Measured properties

Zn4Si2O7(OH)2(H2O) (hemimorphite, isotropic aggregate, Hill average from single-crystal moduli) by measurement -> longitudinal speed of sound 5.6 km/s
Cr by measurement -> longitudinal speed of sound 6.6 km/s
ZnO (hexagonal, along c, 293 K) by measurement -> longitudinal speed of sound 6.3 km/s
Sr0.75Ba0.25Nb2O6 (along [001]) by measurement -> longitudinal speed of sound 5.5 km/s
EuTe (Fm-3m, along [110], 77.6 K) by measurement -> longitudinal speed of sound 3.2 km/s
Yb by measurement -> longitudinal speed of sound 1.8 km/s
ZnF2 (P42/mnm, rutile, isotropic Hill average from single-crystal elastic constants, 296 K) by measurement -> longitudinal speed of sound 5.6 km/s
SiO2 (quartz, along theta=72 deg, phi=90 deg) by measurement -> longitudinal speed of sound 5.4 km/s
InSb (F-43m, zincblende, along [110]) by measurement -> longitudinal speed of sound 3.8 km/s
LiTaO3 (trigonal, Hill average of single-crystal elastic constants, 298 K) by measurement -> longitudinal speed of sound 5.8 km/s
SiO2 (α-quartz, X-cut, along [100]) by measurement -> longitudinal speed of sound 5.8 km/s
TeO2 (along c) by measurement -> longitudinal speed of sound 4.2 km/s
Si (along [100]) by measurement -> longitudinal speed of sound 8.6 km/s
B2O3 (amorphous, 290 K) by measurement -> longitudinal speed of sound 3.5 km/s
Ba2NaNb5O15 (along c) by measurement -> longitudinal speed of sound 6.2 km/s
CaMg(CO3)2 (trigonal, Hill average from measured single-crystal stiffnesses, 298 K) by measurement -> longitudinal speed of sound 7.4 km/s